compound & method & quadrupole splitting [mm/s] \\
\hline
Y(SrBa)Cu2.49Fe0.01(BO3)0.50O5.50 (P4/mmm, polycrystal, species F, fivefold pyramidal Cu(2) site, for Fe, 298 K) & experiment & 0.66 \\
Li7Sn3 (two other 2e sites, for Sn, 298 K) & experiment & 1.19 \\
CaTi0.9Fe0.1SiO5 (titanite, octahedral Fe3+, 31% of area, for Fe, 298 K) & experiment & 0.81 \\
NiTiO3 (R-3, ilmenite, Fe2+ dopant in host, for Fe, 4.2 K) & experiment & 0.24 \\
CaTi0.33Fe0.67O2.67 (tetrahedral site, for Fe, 345 K) & experiment & 1.36 \\
Na3Ir(NO2)4Cl2 (for Ir, 4.2 K) & experiment & 2 \\
RuO2 (for Ru) & experiment & 0.51 \\
FeSe2 (Pnnm, marcasite, for Fe, 298 K) & experiment & 0.58 \\
Fe3C (Pnma, cementite (θ), in carburized, quenched and tempered Fe-C alloy, for Fe, 298 K) & experiment & 0.01 \\
SnO (film, α, SnO component of film annealed at 200 C, 3.6% oxygen, for Sn, 295 K) & experiment & 1.34 \\
SbCl3 (for Sb) & experiment & 5.9 \\
Na2Fe(CN)5NO(H2O)2 (light-induced metastable state MS1, for Fe) & experiment & 2.75 \\
Be3Al2Si6O18 (P6/mcc, powder, beryl (emerald), dilute Fe3+ impurity at Be site, natural Goiás emerald, for Fe, 298 K) & experiment & 0.28 \\
Ca2Fe1.7Mn0.3Si5O14(OH) (babingtonite, octahedral Fe3+, for Fe, 298 K) & experiment & 0.86 \\
FeS2 (Pa-3, pyrite, natural sample, for Fe, 298 K) & experiment & 0.611 \\
KAu(CN)2 (for Au, 4.2 K) & experiment & 10.12 \\